Values from experiment

According to lab measurements, GaAs (film, 7.1e+14 carriers per cm³, p-type, Mn-doped, MBE layer, highest reported, Hall, 77 K) has a hole mobility of 7200 cm²/(V s).
In the laboratory, GaAs (F-43m, zincblende, purest available material, drift, 300 K) shows a hole mobility of 320 cm²/(V s).
According to lab measurements, Si (7.6e+16 carriers per cm³, p-type, B-doped, Hall, 298 K) has a hole mobility of 277 cm²/(V s).
According to lab measurements, Si (intrinsic) has a hole mobility of 450 cm²/(V s).
According to lab measurements, Si (300 K) has a hole mobility of 370 cm²/(V s).
In the laboratory, Cu2CdSnS4 (film, p-type, sulfurized, Hall) shows a hole mobility of 3.2 cm²/(V s).
According to lab measurements, GaAs (film, 6.4e+18 carriers per cm³, p-type, heavily C-doped epilayer, Hall) has a hole mobility of 89 cm²/(V s).
According to lab measurements, AlSb (near-intrinsic impurity level, 300 K) has a hole mobility of 420 cm²/(V s).
In the laboratory, InAs0.23Sb0.77 (film, 3e+16 carriers per cm³, p-type epitaxial layer on p-InSb/GaAs, 77 K) shows a hole mobility of 923 cm²/(V s).
In the laboratory, ZnO (film, 5.5e+19 carriers per cm³, p-type, N and Zr codoped, on sapphire) shows a hole mobility of 4.4 cm²/(V s).
In the laboratory, ErP (Fm-3m, film, 1.4e+20 carriers per cm³, NaCl type, semimetal, 11 nm epitaxial layer, Hall, 300 K) shows a hole mobility of 190 cm²/(V s).
In the laboratory, Pb0.95Eu0.05Se (film, 5e+16 carriers per cm³, p-type, epilayer on BaF2, Se enriched, Hall coefficient at 1 T, Hall, 77.4 K) shows a hole mobility of 1280 cm²/(V s).
In the laboratory, SnS shows a hole mobility of 100 cm²/(V s).
In the laboratory, LaVO3 (polycrystal, 3e+19 carriers per cm³, 800 K) shows a hole mobility of 0.15 cm²/(V s).
In the laboratory, Ge (low field, intrinsic or lightly doped, 300 K) shows a hole mobility of 1800 cm²/(V s).
In the laboratory, Te (298 K) shows a hole mobility of 700 cm²/(V s).
According to lab measurements, BP (F-43m, zincblende, heavy holes, 300 K) has a hole mobility of 500 cm²/(V s).
According to lab measurements, Si (Hall, 300 K) has a hole mobility of 400 cm²/(V s).
In the laboratory, GaN (P63mc, film, wurtzite, p-type, Mg-doped, hole density in lower 10^17 cm-3 range, typical approximate value, Hall, 298 K) shows a hole mobility of 10 cm²/(V s).
In the laboratory, Ge0.94Mn0.06Te (polycrystal, 1.8e+21 carriers per cm³, rhombohedral, 298 K) shows a hole mobility of 12 cm²/(V s).
In the laboratory, SiC (F-43m, film, 3.4e+17 carriers per cm³, 3C, p-type, TMA-doped, Si substrate removed, Hall) shows a hole mobility of 28 cm²/(V s).
According to lab measurements, GaAs (8e+19 carriers per cm³, Zn-implanted, p-type, degenerate, Hall, 300 K) has a hole mobility of 45 cm²/(V s).
In the laboratory, GaP (purest material, drift, 300 K) shows a hole mobility of 135 cm²/(V s).
According to lab measurements, PbTe (2.5e+19 carriers per cm³, p-type, 0.15 at.% Tl, Hall, 77 K) has a hole mobility of 1670 cm²/(V s).